Laboratory data

Q: What Curie temperature has been measured for Gd5Si4 (Pnma, orthorhombic Gd5Si4 type)?
A: 335 K.

Task: give the experimental result for Mn50Ni40In10 (Fm-3m, polycrystal, L2_1 austenite, austenite phase, melt-spun ribbon, nominal composition).
Answer: Curie temperature 330 K